Reported measurements

compound & method & pressure slope of the gap [meV/GPa] \\
\hline
GaN & experiment & 40 \\
Si (indirect gap, optical absorption) & experiment & -14.1 \\
GaN (P63mc, wurtzite, direct gap, linear coefficient of quadratic fit, from bound-exciton line, photoluminescence under pressure) & experiment & 38.6 \\
Ge (amorphous, film, optical (Tauc) gap, hydrostatic, annealed, 298 K) & experiment & 35 \\
ZnO (direct gap E0) & experiment & 27 \\
ZnSe (linear coefficient) & experiment & 75 \\
TlSe (TlSe type, indirect gap) & experiment & -185 \\
Sb2Se3 & experiment & -140 \\
GaP & experiment & -14 \\
Ge (indirect gap, valence Gamma to conduction L) & experiment & 50 \\
InSb (F-43m, (000) minimum) & experiment & 155 \\
AgIn5S8 (spinel, indirect gap, optical absorption, 298 K) & experiment & 47 \\
Si (optical gap, hydrostatic, 298 K) & experiment & -15 \\
GaSe (P-6m2, ε, indirect gap, hydrostatic, up to 14 kbar, optical absorption) & experiment & -115 \\
GaAs & experiment & 114 \\
ZnSe (direct gap, linear coefficient of quadratic fit) & experiment & 71.7 \\
RbBr (Fm-3m, NaCl structure, from shift of lowest exciton absorption peak, up to 3 kbar, UV absorption under pressure) & experiment & 179 \\
CdSe (direct) & experiment & 50 \\
ZnSe & experiment & 70 \\
CuCl & experiment & 18 \\
ZnSe (direct gap, linear coefficient of quadratic fit) & experiment & 67 \\
As2S3 (300 to 400 K) & experiment & -140 \\
GaSb & experiment & 147 \\
EuS (Fm-3m, cubic, 4f-5d transition, optical absorption) & experiment & -79 \\